As measured, Ho2Ba4Cu7O15 (247, O15-delta) is found to have a unit cell of a = 3.857 Å, b = 3.879 Å, c = 50.4 Å. Pa3O7F was studied experimentally, and its unit cell equals a = 6.947 Å, b = 12.03 Å, c = 4.203 Å. As measured, La0.8Sr0.2Fe0.8Ni0.2O3 (powder, orthorhombic perovskite, oxygen content 3-delta, delta not stated; calcined at 900 C) is found to have a unit cell of a = 5.534 Å, b = 7.815 Å, c = 5.505 Å. CoSb2 (arsenopyrite, 298 K) was studied experimentally, and its unit cell equals a = 6.52 Å. CeGa2 (P6/mmm, AlB2 type) was studied experimentally, and its unit cell equals a = 4.303 Å, c = 4.307 Å. BaC2 (I4/mmm, tetragonal CaC2 type) was studied experimentally, and its unit cell equals a = 4.39 Å, c = 7.04 Å. Pr0.7Sr0.3Co0.2Fe0.6Al0.2O3 (ceramic, orthorhombic perovskite, oxygen content 3-delta, 298 K) was studied experimentally, and its unit cell equals a = 5.468 Å, b = 5.438 Å, c = 7.69 Å. W5Si3 (I4/mcm, W5Si3 type) was studied experimentally, and its unit cell equals a = 9.605 Å, c = 4.964 Å.